Experimental results

Experiment gives Al2O3 (P-4m2, powder, δ) a unit cell of a = 5.599 Å, c = 23.657 Å.
Experiments find that K2Ca(UO2)7(PO4)4(OH)6(H2O)6 (yingjiangite) has a unit cell of a = 15.707 Å, b = 17.424 Å, c = 13.692 Å.
Experiments find that CuCr2Se4 (Fd-3m, spinel) has a unit cell of a = 10.365 Å.
Experiments find that CsUF6 (rhombohedral) has a unit cell of a = 8.04 Å, c = 8.39 Å.
Experiments find that HBO2 (monoclinic β, P21/a setting) has a unit cell of c = 6.772 Å.
Experiments find that Pb(Zn0.0667Nb0.1333Zr0.4Ti0.4)O3 (ceramic, tetragonal perovskite, doped with 1.5 wt% CoCO3) has a unit cell of a = 4.018 Å, c = 4.047 Å.
Experiments find that NaIn0.2Sc0.8Si2O6 (clinopyroxene) has a unit cell of a = 9.852 Å, b = 9.07 Å, c = 5.352 Å.
Experiment gives La0.5Gd0.5Ba2Cu3O7 (powder, sintered at 960 C, impurity phases present) a unit cell of a = 3.897 Å, b = 3.899 Å, c = 11.676 Å.
Experiments find that HfC (cubic) has a unit cell of a = 4.635 Å.
Experiment gives RhSbO4 a unit cell of a = 4.61 Å, c = 3.106 Å.
Experiment gives V204O256 (tetragonal ordered) a unit cell of a = 16.623 Å, c = 16.515 Å.
Experiments find that FeOF (P42/mnm, rutile) has a unit cell of a = 4.654 Å.
Experiments find that NaIO4 (I41/a, scheelite type) has a unit cell of a = 5.32 Å, c = 11.93 Å.
Experiments find that PuO2 (cubic) has a unit cell of a = 5.386 Å.
Experiments find that WGe2 (I4/mmm, β, MoSi2 type, synthesised at high pressure) has a unit cell of a = 3.32 Å, c = 8.192 Å.
Experiments find that Ag2S (h2, cubic, 923 K) has a unit cell of a = 6.34 Å.
Experiment gives Ba2NaTcO6 (cubic ordered perovskite) a unit cell of a = 8.292 Å.
Experiments find that Pr2Fe23B3 (I-43d, 298 K) has a unit cell of a = 14.17 Å.
Experiments find that Ti4Pb (P63/mmc, D0_19) has a unit cell of a = 5.962 Å, c = 4.814 Å.
Experiments find that Bi2WO6 (russellite) has a unit cell of a = 5.457 Å, b = 5.436 Å, c = 16.427 Å.
Experiments find that RbCl (calculated from density assuming 4 formula units per cubic cell, Avogadro number 6.2e23) has a unit cell of a = 6.57 Å.
Experiment gives CaC2O4(H2O) (whewellite, high-temperature basic structure, 328 K) a unit cell of a = 9.978 Å, b = 7.295 Å, c = 6.292 Å.
Experiment gives Tl2CaBa2Cu2O8 (I4/mmm, ceramic, 2122, tetragonal, 298 K) a unit cell of a = 3.857 Å, c = 29.39 Å.
Experiment gives SrFe12O19 (magnetoplumbite) a unit cell of a = 5.86 Å, c = 23 Å.
Experiments find that Nb3Si (hexagonal) has a unit cell of a = 3.59 Å.
Experiments find that CaY2(CO3)4(H2O)6 (kimuraite-(Y), natural mineral, Y 75% of rare earths) has a unit cell of a = 9.25 Å, b = 23.98 Å, c = 6.04 Å.
Experiment gives LiMgSO4F (tavorite) a unit cell of a = 5.162 Å.
Experiment gives TiC (face-centred cubic) a unit cell of a = 4.313 Å.
Experiments find that BaCr6Fe6O19 (P63/mmc, magnetoplumbite, along c) has a unit cell of c = 22.81 Å.
Experiment gives Na2SO4 (orthorhombic) a unit cell of a = 5.863 Å, b = 12.304 Å, c = 9.821 Å.
Experiments find that Cu5As (P63/mmc, algodonite) has a unit cell of a = 2.6 Å, c = 4.21 Å.
Experiment gives CrN (fcc) a unit cell of a = 4.149 Å.